Reported measurements

When Si (n-type Si, NiAl3 formed by reaction of Al with NiSi contact, with NiAl3) is measured, the Schottky barrier for electrons is 0.76 eV. Researchers measured AlAs (film, (100) face, n-type, MBE-grown, atomically clean surface, with Au, 300 K) and found that its Schottky barrier for electrons is 0.77 eV. Researchers measured SiC (F-43m, film, (100) face, 3C, grown on Si, with Co) and found that its Schottky barrier for electrons is 0.73 eV. Researchers measured ZnS (n-type, highest reported value, with Bi, 300 K) and found that its Schottky barrier for electrons is 1.14 eV. When CdTe (n-type, with Cu, 300 K) is measured, the Schottky barrier for electrons is 0.82 eV. Researchers measured GaAs (n-type; average where reported values spread, with Bi, 300 K) and found that its Schottky barrier for electrons is 0.9 eV. Researchers measured Hg0.3Cd0.7Te ((111) face, Br:HBr etched surface, with Pt, 293 K) and found that its Schottky barrier for electrons is 0.69 eV. When GaAs (film, (100) face, n-type, Sn-doped, MBE-grown, no H2S exposure, with Al) is measured, the Schottky barrier for electrons is 0.76 eV. When GaAs (with Pt, 300 K) is measured, the Schottky barrier for electrons is 0.86 eV. Researchers measured Si (n-type Si, not corrected for image force, with GdSi2) and found that its Schottky barrier for electrons is 0.37 eV. Researchers measured GaAs ((100) face, 1e+18 carriers per cm³, electroless Au on Pd-activated surface, intermediate Pd submonolayer, ideality 1.30, with Au) and found that its Schottky barrier for electrons is 0.83 eV. When Ga2O3 ((100) face, β, with Pt, 298 K) is measured, the Schottky barrier for electrons is 1.39 eV. Researchers measured SrTiO3 (Nb-doped, with SrRuO3) and found that its Schottky barrier for electrons is 1.2 eV. Researchers measured ZnO ((000-1) face, 60 min remote oxygen plasma cleaned, ideality factor 1.51, with Au) and found that its Schottky barrier for electrons is 0.51 eV. When SiC (F-43m, 3C, n-type, as-deposited contact, with Ti) is measured, the Schottky barrier for electrons is 0.53 eV. When CdS (n-type, with Pt) is measured, the Schottky barrier for electrons is 1.1 eV. Researchers measured CdTe (vacuum-cleaved surface, with Al, 298 K) and found that its Schottky barrier for electrons is 0.76 eV. When SiC (F-43m, 3C, n-type, with Au) is measured, the Schottky barrier for electrons is 0.99 eV. Researchers measured Si ((111) face, n-type, type A interface, with NiSi2) and found that its Schottky barrier for electrons is 0.65 eV. When GaN (film, 5e+16 carriers per cm³, n-type, MBE, surface anodized in NaOH solution, with Ni) is measured, the Schottky barrier for electrons is 0.86 eV. Researchers measured InP (n-type, Pd/Ti bilayer contact, with Ti) and found that its Schottky barrier for electrons is 0.35 eV. When Hg0.3Cd0.7Te ((111) face, Br:HBr etched surface, with Pd, 293 K) is measured, the Schottky barrier for electrons is 0.69 eV. When Si ((100) face, n-type, epitaxial, tentatively 6-fold interface, with NiSi2) is measured, the Schottky barrier for electrons is 0.4 eV. When CdSe (n-type, highest reported value, with Pt, 300 K) is measured, the Schottky barrier for electrons is 0.37 eV.